In the laboratory, Ni76P24 (amorphous, film, in-plane shear modulus, in the basal plane) shows a shear modulus of 35 GPa.
In the laboratory, MgSiO3 (perovskite, aggregate average) shows a shear modulus of 175 GPa.
According to lab measurements, Cu (approximate, sample dependent) has a shear modulus of 45 GPa.
According to lab measurements, CaO (lime, isotropic average, 298 K) has a shear modulus of 81.2 GPa.
According to lab measurements, Fe0.92O (Fm-3m, wüstite, Hill average from single-crystal moduli, 298 K) has a shear modulus of 46.1 GPa.
According to lab measurements, As2Se3 (amorphous) has a shear modulus of 7.1 GPa.
According to lab measurements, Ti (P63/mmc, α hcp) has a shear modulus of 43 GPa.
In the laboratory, Al2O3 (ceramic, 99.9 wt% pure, 298 K) shows a shear modulus of 158 GPa.